Values from experiment

## AgAsS2 (smithite, Ag(IV) site, distorted octahedron, shortest distance, for Ag-S)
Measured results
bond length: 2.6 Å

## SiP2O7 (AI, mean of six Si-O in SiO6 octahedron, first Si site of symmetry 1, for Si-O)
Measured results
bond length: 1.8 Å

## NaPb (tI64, for Pb-Pb)
Measured results
bond length: 3.1 Å

## Fe2SiO4 (Fd-3m, ahrensite, for Si-O)
Measured results
bond length: 1.7 Å

## Nb3Sn (Pm-3n, A15, for Nb-Nb)
Measured results
bond length: 2.6 Å

## CoCl2 (R-3m, CdCl2 type, for Co-Cl)
Measured results
bond length: 2.5 Å

## PbMo6Se8 (rhombohedral, intracluster d2, shorter Mo-Mo bond in Mo6 octahedron, for Mo-Mo)
Measured results
bond length: 2.7 Å

## Hf (for Hf-Hf, 298 K)
Measured results
bond length: 3.1 Å

## LaB6 (Pm-3m, CaB6 type, within B6 octahedron, for B-B)
Measured results
bond length: 1.8 Å

## Ba1.14Mo8O16 (triclinic, Mo(1)-O(8), distorted clusters, for Mo-O)
Measured results
bond length: 1.9 Å

## Tl0.96Ba2NdCu2O6.96 (apical Tl-O(2), for Tl-O)
Measured results
bond length: 2.1 Å

## Mn5(SiO4)2(OH)2 (P21/c, alleghanyite, shortest Mn-O distance, Mn(2) site, for Mn-O)
Measured results
bond length: 2.1 Å

## CoCl2(H2O)2 (water, for O-H, 298 K)
Measured results
bond length: 0.98 Å

## OsSe2 (Pa-3, pyrite type, for Os-Se)
Measured results
bond length: 2.5 Å

## Ba1.14Mo8O16 (Mo1-O8 edge, distorted cluster, for Mo-O)
Measured results
bond length: 1.9 Å

## Co3(AsO4)2 (P21/c, As(1)-O(11), for As-O)
Measured results
bond length: 1.7 Å

## USiO4 (I41/amd, coffinite, zircon type, for Si-O)
Measured results
bond length: 1.6 Å

## AlPO4(H2O)1.5 (Pbca, mean for P(2) tetrahedron, for P-O)
Measured results
bond length: 1.5 Å

## Al2SiO5 (P-1, kyanite, mean, tetrahedral Si1 site, for Si-O)
Measured results
bond length: 1.6 Å

## (As2O5)3(H2O)5 (tetrahedral As site, for As-O)
Measured results
bond length: 1.7 Å

## BiVO4 (pucherite, shortest Bi-O distance, for Bi-O)
Measured results
bond length: 2.2 Å

## GaSb (zincblende, for Ga-Sb)
Measured results
bond length: 2.6 Å

## AlO(OH) (diaspore, mean over the six bonds of the octahedral site, for Al-O)
Measured results
bond length: 1.9 Å

## P (black, orthorhombic, for P-P, 295 K)
Measured results
bond length: 2.2 Å

## SnCl2 (shortest bond; chain bonds are longer, for Sn-Cl)
Measured results
bond length: 2.7 Å

## LiOH (P4/nmm, PH4I type (B10), for Li-O)
Measured results
bond length: 2 Å

## VO2 (P42/mnm, rutile, high-temperature, across shared octahedral edge, along c, for V-V, 350 K)
Measured results
bond length: 2.9 Å

## AuF3 (terminal F, for Au-F)
Measured results
bond length: 1.9 Å

## NiF2 (P42/mnm, rutile, two axial bonds of octahedron, for Ni-F)
Measured results
bond length: 2 Å

## Ca2GeO4 (Pnma, γ (olivine type), mean of Ca(2) octahedron, for Ca-O, 973 K)
Measured results
bond length: 2.4 Å

## CsCrCl3 (α, short bonds, C3v model ignoring Jahn-Teller disorder, for Cr-Cl, 295 K)
Measured results
bond length: 2.4 Å

## FeCr2S4 (Fd-3m, spinel, for Cr-S)
Measured results
bond length: 2.4 Å